Measured properties

Experiments find that Be (Im-3m, bcc (A2), for Be-Be, 1573 K) has a bond length of 2.21 Å.
Experiments find that Yb4As3 (I-43d, powder, anti-Th3P4 type, for Yb-As) has a bond length of 2.911 Å.
Experiments find that RbGe2In0.5As3.5 (Ge(2)-As(3), As site partly Ge, for Ge-As) has a bond length of 2.457 Å.
Experiment gives PdF2 (rutile type, four of the six M-X bonds, for Pd-F) a bond length of 2.16 Å.